Values from experiment

Researchers measured LiNbO3 (trigonal, constant stress, in the basal plane) and found that its static permittivity is 84.6.